Values from experiment

| composition | diffusion coefficient [cm²/s], measured |
|---|---|
| Zr (α, for Fe, 1071 K) | 3.5e-07 |
| Fe (γ, for Fe, 1331 K) | 4.32e-12 |
| La0.9Sr0.1FeO3 (tracer diffusion, for O, 1173 K) | 2.65e-09 |
| Si (for Ce, 1323 K) | 3.9e-13 |